{"formula": "Au (fcc, high-angle)", "source": "lab-measured", "grain-boundary energy [J/m²]": 0.378}
{"formula": "Au (polycrystal, high-angle, 1300 K)", "source": "lab-measured", "grain-boundary energy [J/m²]": 0.39}
{"formula": "Fe (γ, grain boundary)", "source": "lab-measured", "grain-boundary energy [J/m²]": 0.76}
{"formula": "KCl", "source": "lab-measured", "grain-boundary energy [J/m²]": 0.14}
{"formula": "Cu (high-angle boundary)", "source": "lab-measured", "grain-boundary energy [J/m²]": 0.6}
{"formula": "Cu (Fm-3m, fcc, incoherent twin boundary)", "source": "lab-measured", "grain-boundary energy [J/m²]": 0.498}
{"formula": "Cu", "source": "lab-measured", "grain-boundary energy [J/m²]": 0.646}
{"formula": "W (polycrystal, average high-angle boundaries, 2273 K)", "source": "lab-measured", "grain-boundary energy [J/m²]": 1.08}
{"formula": "Al (grain boundary, generally at elevated temperature)", "source": "lab-measured", "grain-boundary energy [J/m²]": 0.325}
{"formula": "Au (random high-angle boundary, 1273 K)", "source": "lab-measured", "grain-boundary energy [J/m²]": 0.378}
{"formula": "Al (twin boundary)", "source": "lab-measured", "grain-boundary energy [J/m²]": 0.075}
{"formula": "Ni (high-angle boundary)", "source": "lab-measured", "grain-boundary energy [J/m²]": 0.69}
{"formula": "Cu (polycrystal, general high-angle boundary, 1198 K)", "source": "lab-measured", "grain-boundary energy [J/m²]": 0.625}
{"formula": "Fe (noncoherent twin boundary)", "source": "lab-measured", "grain-boundary energy [J/m²]": 0.705}
{"formula": "Fe (polycrystal, large-angle boundaries, free energy)", "source": "lab-measured", "grain-boundary energy [J/m²]": 0.78}
{"formula": "Cu (1198 K)", "source": "lab-measured", "grain-boundary energy [J/m²]": 0.625}